Values from experiment

Measurements on SiO2 (amorphous, film, B2O3 vapour source, Ar, surface concentration 1.5E19-3E20 cm-3, for B, 1323 to 1523 K) yield a diffusion prefactor D0 of 0.062 cm²/s.

Measurements on Nb (dilute D limit, for D) yield a diffusion prefactor D0 of 0.00054 cm²/s.

Measurements on Ti (Im-3m, β, listed as inter-diffusion, for V, 1175 to 1816 K) yield a diffusion prefactor D0 of 0.00031 cm²/s.

Measurements on ZnFe2O4 (ceramic, for Zn, 1173 to 1623 K) yield a diffusion prefactor D0 of 880 cm²/s.

Measurements on Ti (β, bcc, high-temperature branch of curved Arrhenius plot, for Ti) yield a diffusion prefactor D0 of 1.1 cm²/s.

By experiment, one obtains for WSi2 (bulk of silicide layer, solid W-Si contact in vacuum, for Si, 1473 to 1623 K) a diffusion prefactor D0 of 7.9e-05 cm²/s.

By experiment, one obtains for Fe (α, for C) a diffusion prefactor D0 of 0.0062 cm²/s.

By experiment, one obtains for Cu (self-diffusion, for Cu) a diffusion prefactor D0 of 0.62 cm²/s.

Measurements on Zr (α, for H) yield a diffusion prefactor D0 of 0.0042 cm²/s.

By experiment, one obtains for Fe (Im-3m, α, paramagnetic range, for Fe, 1040.65 to 1157 K) a diffusion prefactor D0 of 2 cm²/s.

Measurements on U0.8Mo0.2 (γ, chemical interdiffusion, for Mo, 1123 to 1323 K) yield a diffusion prefactor D0 of 0.003 cm²/s.

Measurements on V0.99Zr0.01 (polycrystal, for Zr, 1578 to 1888 K) yield a diffusion prefactor D0 of 153 cm²/s.

By experiment, one obtains for Si (intrinsic Si, doubly negative vacancy component, for P) a diffusion prefactor D0 of 44 cm²/s.

By experiment, one obtains for W (Im-3m, bcc, for W) a diffusion prefactor D0 of 12 cm²/s.

By experiment, one obtains for Fe (alpha, for H) a diffusion prefactor D0 of 0.0014 cm²/s.

Measurements on Ti (polycrystal, β, second (low-Q) term of two-exponential fit, for Cu, 1233 to 1733 K) yield a diffusion prefactor D0 of 0.0021 cm²/s.